Values from experiment

composition & method & band gap [eV] \\
\hline
LiNbO3 (approximate) & experiment & 4.0 \\